Values from experiment

- ThO2 (573 K): thermal conductivity (experimental) 0.06 W/(cm K)
- Ga2O3 (β, along [010]): thermal conductivity (experimental) 0.23 W/(cm K)
- Ni (700 K): thermal conductivity (experimental) 0.653 W/(cm K)
- ZnSO4(H2O)7 (0.25 wt% FeSO4·7H2O impurity, second cooling run, 21.2 K): thermal conductivity (experimental) 0.258 W/(cm K)
- B4C (rhombohedral): thermal conductivity (experimental) 0.35 W/(cm K)
- Ag (Fm-3m, fcc, 298 K): thermal conductivity (experimental) 4.27 W/(cm K)
- AlSb (300 K): thermal conductivity (experimental) 0.62 W/(cm K)
- GaN (film, 6.3e+16 carriers per cm³, n-type, HVPE film on sapphire (0001), 300 K): thermal conductivity (experimental) 1.82 W/(cm K)
- Ni0.3Zn0.7Fe2O4 (polycrystal, large grained, density 5.1 g/cm3, 296 K): thermal conductivity (experimental) 0.0391 W/(cm K)
- Nb (1600 K): thermal conductivity (experimental) 0.735 W/(cm K)
- SiC (P63mc, 6H, n-type, N impurity 1e17 per cm3, in the basal plane, 205 K): thermal conductivity (experimental) 9 W/(cm K)
- InP (300 K): thermal conductivity (experimental) 0.9 W/(cm K)
- Be3Al2Si6O18 (P6/mcc, beryl, golden beryl variety, in the basal plane, 319.4 K): thermal conductivity (experimental) 0.0337 W/(cm K)
- BeO: thermal conductivity (experimental) 2.18 W/(cm K)
- Si (p-type, 4.0e16 cm-3 B, peak value, 37 K): thermal conductivity (experimental) 18 W/(cm K)
- GaAs (at high temperature, not room temperature): thermal conductivity (experimental) 0.07 W/(cm K)
- Sm (rhombohedral, 298 K): thermal conductivity (experimental) 0.133 W/(cm K)
- SiO2 (amorphous, fused silica, approximate): thermal conductivity (experimental) 0.01 W/(cm K)
- Cu (RRR = 100, zero magnetic field, 80 K): thermal conductivity (experimental) 5.31 W/(cm K)
- Y3Al5O12 (Nd-doped, 4.2e19 Nd per cm3, 133 K): thermal conductivity (experimental) 0.319 W/(cm K)
- Ta (373.2 K): thermal conductivity (experimental) 0.577 W/(cm K)
- MoSi2 (tetragonal, 300 K): thermal conductivity (experimental) 0.485 W/(cm K)
- Y3Al5O12 (Ia-3d, garnet, approximate value): thermal conductivity (experimental) 0.11 W/(cm K)
- ZrN (ceramic, pressed and sintered, density 6.84 g/cm3, 1699.8 K): thermal conductivity (experimental) 0.166 W/(cm K)